Laboratory data

Researchers measured Sn3P4 and found that its melting point is 562 °C. Researchers measured EuCl3 and found that its melting point is 627 °C. Researchers measured Tb and found that its melting point is 1364 °C. Researchers measured RbBrO3 (cubic) and found that its melting point is 430 °C. When NiO (approximate) is measured, the melting point is 2000 °C. When Fe3C is measured, the melting point is 1225 °C. When KHSO4 is measured, the melting point is 207.1 °C. When WCl6 is measured, the melting point is 283 °C. Researchers measured ZrC and found that its melting point is 3540 °C. Researchers measured Si2OCl6 and found that its melting point is -28.1 °C. When Pb3(GaF6)2 is measured, the melting point is 626 °C. When Ti5Si3 (P63/mcm, D8_8 (Mn5Si3 type), congruent maximum, at 27.79 wt% Si within homogeneity range) is measured, the melting point is 2120 °C. Researchers measured H3PO3 (Pna21) and found that its melting point is 73.6 °C. Researchers measured NiBr2 (R-3m, CdCl2 type) and found that its melting point is 965 °C. When CuCl is measured, the melting point is 436 °C. Researchers measured AgBr and found that its melting point is 431 °C.